According to lab measurements, Np (γ, bcc A2 (uncertain), phase stable above 540 C) has a unit cell of a = 3.53 Å.
In the laboratory, Ba2BiIrO6 (triclinic, 80 K) shows a unit cell of a = 5.993 Å, b = 5.992 Å, c = 8.444 Å.
According to lab measurements, PrRu3B2 (P6/mmm, hexagonal CeCo3B2 type) has a unit cell of c = 3.006 Å.
According to lab measurements, CeAu0.5Ga3.5 (I4/mmm, Al4Ba type) has a unit cell of a = 4.361 Å, c = 10.459 Å.
According to lab measurements, VCoSi (Co2Si type) has a unit cell of a = 5.954 Å, b = 3.584 Å, c = 6.852 Å.
According to lab measurements, Hf(SeO3)2 (powder, cubic, 293 K) has a unit cell of a = 6.48 Å.
According to lab measurements, CuInSe2 (I-42d, chalcopyrite) has a unit cell of c = 11.583 Å.
According to lab measurements, Zr6Co16Ge7 (Fm-3m, Mg6Cu16Si7 type) has a unit cell of a = 11.625 Å.
In the laboratory, HCl (β, face-centred cubic, 118.5 K) shows a unit cell of a = 5.482 Å.
According to lab measurements, Na2(VO)(P2O7) has a unit cell of a = 7.718 Å, b = 13.323 Å, c = 6.287 Å.
In the laboratory, Ne (fcc, 4 K) shows a unit cell of a = 4.46 Å.
According to lab measurements, BGe0.3Mo1.7 (Mg2Cu type) has a unit cell of a = 15.41 Å, b = 7.86 Å, c = 4.57 Å.
According to lab measurements, CuFe2S3 (cubanite) has a unit cell of a = 6.467 Å, b = 11.117 Å, c = 6.231 Å.
According to lab measurements, ErAl (polycrystal, DyAl type) has a unit cell of a = 5.801 Å, b = 11.272 Å, c = 5.57 Å.
In the laboratory, RbCsZnCl4 (orthorhombic, 298 K) shows a unit cell of a = 9.567 Å, b = 7.347 Å, c = 12.707 Å.
In the laboratory, YFe12 (I4/mmm, powder, ThMn12 type) shows a unit cell of a = 8.44 Å, c = 4.795 Å.
In the laboratory, Mg (P63/mmc, hcp, 293 K) shows a unit cell of a = 3.209 Å, c = 5.213 Å.
According to lab measurements, TaB (orthorhombic) has a unit cell of a = 3.276 Å, b = 8.669 Å, c = 3.157 Å.
According to lab measurements, Pr7O6(BO3)(PO4)2 (monoclinic) has a unit cell of c = 12.442 Å.
In the laboratory, SnPS2.86Se0.14 (monoclinic) shows a unit cell of a = 6.543 Å, b = 7.498 Å, c = 9.384 Å.
According to lab measurements, Mo4.16V1.34Nb0.5Te1.82O19.82 (powder, M2, distorted HTB type, composition from refined site occupancies, Mo/Nb split fixed) has a unit cell of a = 12.629 Å, b = 7.292 Å, c = 4.012 Å.
In the laboratory, SiO2 (quartz, natural mineral) shows a unit cell of a = 4.919 Å.
In the laboratory, Ca3Si(OH)6(SO4)(CO3)(H2O)12 (P63, thaumasite) shows a unit cell of a = 11.04 Å, c = 10.39 Å.
According to lab measurements, BaFe1.87Co0.13As2 (I4/mmm) has a unit cell of a = 3.963 Å, c = 12.991 Å.